In the laboratory, MnO (NaCl type, for Mn) shows an ordered moment of 4.7 μB.